Values from experiment

| formula | refractive index, measured |
|---|---|
| Al2OC (at 589 nm, hexagonal, along c) | 2.16 |
| MgCO3(H2O)3 (P21/c, at 589 nm, nesquehonite, greatest principal value) | 1.527 |
| PbTe (Fm-3m, rock-salt, 300 K) | 5.7 |
| YVO4 (I41/amd, at 1064 nm, Nd-doped laser crystal, in the basal plane) | 1.9573 |
| Mg3B2O6 (Pnnm, at 589 nm, kotoite, least principal value) | 1.652 |
| Ge (at 336500 nm, at 0.891 THz) | 3.9904 |
| Fe2O3 (R-3c, hematite, in the basal plane) | 2.988 |
| Si (polycrystal, at 436 nm, polysilicon) | 4.46 |